[experimental] Ni3B7O13Br (orthorhombic boracite, 298 K): unit cell = a = 8.522 Å, b = 8.513 Å, c = 12.041 Å
[experimental] BaAl2Si2O8 (celsian, 298 K): unit cell = a = 8.62 Å, b = 13.08 Å, c = 14.41 Å
[experimental] Pr3Ru4Al12 (P63/mmc, powder, Gd3Ru4Al12 type): unit cell = a = 8.882 Å, c = 9.651 Å
[experimental] NiAs (P63/mmc, NiAs type, 298 K): unit cell = a = 3.619 Å, c = 5.034 Å